For AgPbSbS₃, Eg = 1.5 eV.

The conduction band of Pb₂As₂S₅ lies approximately 1.64 eV above its valence band.

The gap of RbPb₂Nb₃O₁₀ is approximately 2.6 eV.

Another example is Pb₃Sb₈S₁₅, with a gap of 1.6 eV.

What is the gap of PbCl₂? It is about 4.88 eV.

PbMo₆Se₈ has no gap: it is a metal.